Q: What linear thermal expansion coefficient has been measured for Gd3Sc2Ga3O12 (Nd-doped laser crystal)?
A: 7 10⁻⁶/K.

Q: What linear thermal expansion coefficient has been measured for Th (293 to 673 K)?
A: 11.6 10⁻⁶/K.

Q: What linear thermal expansion coefficient has been measured for VB2 (hexagonal)?
A: 7.6 10⁻⁶/K.

Task: give the experimental result for Po (cubic).
Answer: linear thermal expansion coefficient 23 10⁻⁶/K

Q: What linear thermal expansion coefficient has been measured for MgO (481 K)?
A: 12.3 10⁻⁶/K.

Task: give the experimental result for Ca6Th4(SiO4)6O2 (along a, 298 K).
Answer: linear thermal expansion coefficient 7.6 10⁻⁶/K

Q: What linear thermal expansion coefficient has been measured for C (Fd-3m, film, diamond, CVD diamond, 300 K)?
A: 1 10⁻⁶/K.

Q: What linear thermal expansion coefficient has been measured for Sn (approximate value, 298 K)?
A: 21 10⁻⁶/K.

Task: give the experimental result for Mg2Si (100 K).
Answer: linear thermal expansion coefficient 5.49 10⁻⁶/K

Task: give the experimental result for HfN (cubic).
Answer: linear thermal expansion coefficient 6.53 10⁻⁶/K

Task: give the experimental result for Re (2800 K).
Answer: linear thermal expansion coefficient 9.8 10⁻⁶/K

Task: give the experimental result for Co (β, 1200 K).
Answer: linear thermal expansion coefficient 14.7 10⁻⁶/K

Task: give the experimental result for ZnTe (cubic).
Answer: linear thermal expansion coefficient 8.4 10⁻⁶/K

Q: What linear thermal expansion coefficient has been measured for B2O3 (amorphous, approximate value, glass)?
A: 15 10⁻⁶/K.

Task: give the experimental result for MgO (298 to 1273 K).
Answer: linear thermal expansion coefficient 15.6 10⁻⁶/K

Q: What linear thermal expansion coefficient has been measured for HgS (cinnabar, along c, 298 K)?
A: 21.17 10⁻⁶/K.